formula	unit cell (experimental)
Pb2P2O7 (low-temperature form)	a = 6.963 Å, b = 6.975 Å, c = 12.764 Å
ScPtSn (P-62m, Fe2P type)	a = 7.41 Å, c = 3.62 Å
Cr5Te7 (powder, monoclinic distorted NiAs type)	a = 3.93 Å, b = 6.09 Å, c = 6.85 Å
SrO2	a = 5.03 Å, c = 6.563 Å